Values from experiment

Researchers measured KI (Fm-3m, B1) and found that its density is 3.126 g/cm³. When Cu3ScSe3 (trigonal, Cu2Gd2/3Se2 type) is measured, the density is 6.34 g/cm³. Researchers measured FeSO4(H2O)7 (310.75 K) and found that its density is 1.8959 g/cm³. Researchers measured Na2GeS2(OH)2(H2O)5 (orthorhombic) and found that its density is 1.95 g/cm³.